Task: give the experimental result for PuB2 (P6/mmm, C32 (AlB2 type)).
Answer: unit cell a = 3.186 Å, c = 3.949 Å

Task: give the experimental result for BaTiO3 (P63/mmc, 6H perovskite).
Answer: unit cell a = 5.724 Å, c = 13.965 Å

Q: What unit cell has been measured for SrCoO3 (Pm-3m, polycrystal, cubic perovskite, electrochemical synthesis)?
A: a = 3.835 Å.

Q: What unit cell has been measured for PrCr2Al20 (Fd-3m, CeCr2Al20 type)?
A: a = 14.43 Å.

Task: give the experimental result for MoO3(H2O)0.5 (P63/m, h, hexagonal).
Answer: unit cell a = 10.584 Å, c = 3.728 Å

Task: give the experimental result for NbBr4 (orthorhombic).
Answer: unit cell b = 12.22 Å

Q: What unit cell has been measured for ScCoSi (Co2Si type)?
A: a = 6.419 Å, b = 3.953 Å, c = 6.896 Å.

Q: What unit cell has been measured for DyAlSi (I41/amd, powder, α-ThSi2 type)?
A: a = 4.125 Å, c = 14.408 Å.

Q: What unit cell has been measured for Li3Sb (β, BiF3 type (D03))?
A: a = 6.572 Å.

Q: What unit cell has been measured for ZnLu2S4 (olivine type, along a)?
A: a = 13.218 Å.

Task: give the experimental result for Ag6HgGeSe6 (γ-phase, orthorhombic).
Answer: unit cell a = 7.707 Å, b = 7.707 Å, c = 10.898 Å

Q: What unit cell has been measured for La2.25Li2Nb1.25Ti2.75O13 (I4/mmm, Ruddlesden-Popper type)?
A: a = 3.88 Å.

Task: give the experimental result for Ca5(PO4)3F (fluorapatite).
Answer: unit cell a = 9.371 Å

Q: What unit cell has been measured for Sr14Co11O33 (modulated BaNiO3-related, modulated structure with two c-axis subcell repeats)?
A: a = 9.508 Å.

Q: What unit cell has been measured for TmRh1.3Sn4.0 (cubic, approximate composition)?
A: a = 13.701 Å.

Q: What unit cell has been measured for Cu26Nb2Ge5.5S32 (cubic, as-prepared, nominal composition)?
A: a = 10.634 Å.

Task: give the experimental result for KNbO3 (orthorhombic perovskite).
Answer: unit cell a = 5.698 Å, c = 3.971 Å

Q: What unit cell has been measured for Co(OH)2 (P-3m1, CdI2 type)?
A: a = 3.18 Å, c = 4.64 Å.

Task: give the experimental result for HgPr (Pm-3m, CsCl type).
Answer: unit cell a = 3.8 Å

Q: What unit cell has been measured for Pb3(SeO3)Cl4(H2O) (orlandiite)?
A: c = 9.241 Å.

Q: What unit cell has been measured for Y3Ni19B10 (298 K)?
A: a = 13.253 Å, b = 8.776 Å, c = 5.823 Å.

Q: What unit cell has been measured for Al5Rh (decagonal quasicrystal, period along tenfold axis, rounded, along c)?
A: c = 16 Å.

Q: What unit cell has been measured for Cu0.5Ni1.5SnS4?
A: a = 10.3 Å.

Task: give the experimental result for Rb2PuF7 (K2NbF7 type).
Answer: unit cell a = 6.27 Å, b = 13.41 Å, c = 8.88 Å